{"formula": "SiO2 (amorphous)", "source": "measured", "static permittivity": 3.97}
{"formula": "Bi2(Zn0.3333Nb0.6667)2O7 (film, orthorhombic, sol-gel film fired at 750 °C)", "source": "measured", "static permittivity": 80}
{"formula": "FeO (298 K)", "source": "measured", "static permittivity": 24}
{"formula": "GaAs (p-type)", "source": "measured", "static permittivity": 13.1}
{"formula": "C (diamond)", "source": "measured", "static permittivity": 5.75}
{"formula": "CdS (P63mc, wurtzite, clamped, along c)", "source": "measured", "static permittivity": 9.53}
{"formula": "Si", "source": "measured", "static permittivity": 11.68}
{"formula": "Sr2EuSbO6 (tetragonal, at 1 MHz)", "source": "measured", "static permittivity": 10.8}